Reported measurements

formula	Néel temperature (measured) [K]
CoSiF6(H2O)6 (low-temperature modification, weak ferromagnetism below transition)	0.19
Cs3C60 (Pm-3n, A15, ambient pressure)	46
Ce5Rh4	0.85
TbP (Fm-3m, rocksalt, first-order transition to type II antiferromagnet)	7.3